Values from experiment

NiSbS (at 589 nm, ullmannite, natural mineral, in air) | lab-measured | reflectance 46 %
Ag (at 1000 nm) | lab-measured | reflectance 97 %
Cu12Sb4S13 (I-43m, at 580 nm, tetrahedrite, natural mineral, polished section) | lab-measured | reflectance 33 %
KCl (at 33000 nm, sylvite, residual-ray band) | lab-measured | reflectance 1.6 %
Pb4FeSb6S14 (at 579 nm, jamesonite, along c) | lab-measured | reflectance 39 %
Ag2Te (P21/c, at 580 nm, hessite, R1 polarisation) | lab-measured | reflectance 38 %
Au (at 193 nm) | lab-measured | reflectance 21 %
Zn (at 545 nm, in the basal plane) | lab-measured | reflectance 82 %